compound & method & unit cell \\
\hline
NaZr2P3O12 (powder, rhombohedral) & experiment & a = 8.8 Å, c = 22.8 Å \\
Gd3Ni2 (tetragonal) & experiment & a = 7.28 Å, c = 8.61 Å \\
CuMn2O4 (Fd-3m, powder, spinel) & experiment & a = 8.308 Å \\
La2SnS5 (orthorhombic) & experiment & a = 11.22 Å \\
CuAlGeSe4 (tetragonal, cell with c = 1068.2 pm) & experiment & a = 5.575 Å \\
Ba0.985La0.01TiO3 (P4mm, powder, tetragonal perovskite) & experiment & a = 3.999 Å, c = 4.021 Å \\
K6(UO2)(B16O24(OH)8)(H2O)12 (190 K) & experiment & a = 12.024 Å, b = 26.45 Å, c = 12.543 Å \\
Rb4GeP4S12 (monoclinic) & experiment & a = 12.322 Å, b = 8.046 Å, c = 23.574 Å \\
Li (Im-3m, bcc, average of several determinations, 90 K) & experiment & a = 3.483 Å \\
Fe1.76Ge (P63/mmc, NiAs type) & experiment & a = 4.038 Å, c = 5.027 Å \\
NdBiS3 (Sb2S3 type) & experiment & a = 11.4 Å, b = 11.27 Å, c = 3.94 Å \\
BaGa4 (I4/mmm, BaAl4 type) & experiment & a = 4.555 Å, c = 10.8 Å \\
Sc (P63/mmc, hcp, 298 K) & experiment & a = 3.3 Å \\
Cs3Bi(NO2)6 (cubic) & experiment & a = 11.19 Å \\
AmH3 (hexagonal) & experiment & a = 3.77 Å, c = 6.75 Å \\
ZnLu2S4 (olivine type) & experiment & a = 13.218 Å \\
CuGa3Se5 (F-43m, film, sphalerite, cubic sphalerite subcell, spray pyrolysis) & experiment & a = 5.58 Å \\
SrPt2 (Fd-3m, MgCu2 type) & experiment & a = 7.761 Å \\
Ca2(Al2SiO6)(OH)2 (I-43m, bicchulite) & experiment & a = 8.832 Å \\
Ba(Ca0.5Re0.5)O3 ((NH4)3FeF6 type) & experiment & a = 8.356 Å \\
NiTe2 (P-3m1, CdI2 type) & experiment & c = 5.259 Å \\
Fe2Cr0.98Mn0.02Al (powder, B2 type, disordered, Heusler-type cell, twice the B2 cell edge, 298 K) & experiment & a = 5.861 Å \\
Ti2AlN (P63/mmc) & experiment & a = 2.99 Å, c = 13.61 Å \\
TlTcO4 (orthorhombic) & experiment & a = 5.501 Å, b = 5.747 Å, c = 13.45 Å \\